{"formula": "Al2O3 (polycrystal, for Xe, 673 to 1673 K)", "source": "measured", "activation energy of diffusion [kJ/mol]": 355}
{"formula": "Cr0.51Fe0.49 (for Cr, 1223 to 1593 K)", "source": "measured", "activation energy of diffusion [kJ/mol]": 293.1}
{"formula": "CaAl2Si2O8 (anorthite, 18O tracer, dry O2 gas at 0.1 MPa, natural An97Ab3, for O, along normal to (001), 1123 to 1573 K)", "source": "measured", "activation energy of diffusion [kJ/mol]": 236}
{"formula": "Ni0.781Cr0.219 (for Ni, 1313 to 1548 K)", "source": "measured", "activation energy of diffusion [kJ/mol]": 285.5}
{"formula": "Fe (γ, interstitial diffusion, for C)", "source": "measured", "activation energy of diffusion [kJ/mol]": 138}
{"formula": "Tl (α, for Tl, along c, 423 to 498 K)", "source": "measured", "activation energy of diffusion [kJ/mol]": 95.9}
{"formula": "Tl (alpha, for Ag, in the basal plane, 350 to 480 K)", "source": "measured", "activation energy of diffusion [kJ/mol]": 49.4}
{"formula": "MgO (for O)", "source": "measured", "activation energy of diffusion [kJ/mol]": 260}
{"formula": "Pt (for Co, 1173 to 1423 K)", "source": "measured", "activation energy of diffusion [kJ/mol]": 310}
{"formula": "Be (for Ag, 923 to 1173 K)", "source": "measured", "activation energy of diffusion [kJ/mol]": 180.9}
{"formula": "ZnO (for Zn, 1173 to 1298 K)", "source": "measured", "activation energy of diffusion [kJ/mol]": 305.6}
{"formula": "Ba0.5Sr0.5Co0.8Fe0.2O3 (cubic perovskite, chemical diffusion coefficient, not tracer; oxygen-deficient (O3-delta), for O, 873 to 1073 K)", "source": "measured", "activation energy of diffusion [kJ/mol]": 111}
{"formula": "Fe0.905Cr0.095 (for Fe, 923 to 1073 K)", "source": "measured", "activation energy of diffusion [kJ/mol]": 305.6}
{"formula": "Ca2MgSi2O7 (åkermanite, in N2, for Mn, along c, 1373 to 1573 K)", "source": "measured", "activation energy of diffusion [kJ/mol]": 300}
{"formula": "NdPO4 (P21/c, monazite, 3He, synthetic, for He)", "source": "measured", "activation energy of diffusion [kJ/mol]": 215}
{"formula": "TiH1.6 (γ, for H)", "source": "measured", "activation energy of diffusion [kJ/mol]": 39.3}
{"formula": "Fe (Im-3m, α (bcc), least-squares fit to several α-Fe data sets, Curie region excluded, for Fe)", "source": "measured", "activation energy of diffusion [kJ/mol]": 244.8}
{"formula": "Nb0.025Zr0.95Mo0.025 (polycrystal, for Zr, 1473 to 1773 K)", "source": "measured", "activation energy of diffusion [kJ/mol]": 180}
{"formula": "Zr (bcc, for Ce, 1153 to 1873 K)", "source": "measured", "activation energy of diffusion [kJ/mol]": 173}
{"formula": "Cu0.9719Ni0.0281 (polycrystal, for Ni, 1053 to 1310 K)", "source": "measured", "activation energy of diffusion [kJ/mol]": 225.5}
{"formula": "W (for Re, 2939 to 3501 K)", "source": "measured", "activation energy of diffusion [kJ/mol]": 681.6}
{"formula": "Fe (γ, interstitial diffusion, for C)", "source": "measured", "activation energy of diffusion [kJ/mol]": 134}
{"formula": "Mo (Im-3m, bcc, for Mo, 2428 to 2813 K)", "source": "measured", "activation energy of diffusion [kJ/mol]": 460}
{"formula": "Fe (Fm-3m, γ, fcc, bulk self-diffusion, for Fe)", "source": "measured", "activation energy of diffusion [kJ/mol]": 270}